Experimental results

When ZnO (zincite, 298 K) is measured, the shear modulus is 47 GPa.

When Hg2I2 (tetragonal, Hill average from single-crystal constants, 298 K) is measured, the shear modulus is 5.7 GPa.

When SiO2 (amorphous, fused silica, 70 K) is measured, the shear modulus is 30 GPa.

Researchers measured TiO2 (P42/mnm, rutile) and found that its shear modulus is 112 GPa.

Researchers measured Mg1.8Fe0.2SiO4 (olivine, isotropic average, 1500 K) and found that its shear modulus is 62 GPa.

Researchers measured GaAs and found that its shear modulus is 47 GPa.

Researchers measured Cu (approximate value) and found that its shear modulus is 46 GPa.

Researchers measured Ca5(PO4)3F (fluorapatite, mineral) and found that its shear modulus is 46 GPa.

Researchers measured Ba8Al15Si31 (sample A, density 3.196 g/cm3, 298 K) and found that its shear modulus is 39 GPa.

Researchers measured Fe2O3 (hematite, isotropic polycrystalline average) and found that its shear modulus is 95 GPa.

Researchers measured KZnF3 (Pm-3m, perovskite, Hill average of measured single-crystal constants, 295 K) and found that its shear modulus is 39 GPa.

When Fe0.9915Co0.0085 (minor C, Si, Mn, 0.27% Ni impurities, 298 K) is measured, the shear modulus is 82 GPa.

When Cu ((111) face, relaxed modulus for {111}<11-2> slip system, derived from measured elastic constants, not polycrystal average, along [11-2]) is measured, the shear modulus is 33 GPa.

When FeAl2O4 (hercynite, spinel, 298 K) is measured, the shear modulus is 84 GPa.

When Sm (α-Sm) is measured, the shear modulus is 20 GPa.

Researchers measured Ir (Fm-3m, A1 (fcc)) and found that its shear modulus is 209 GPa.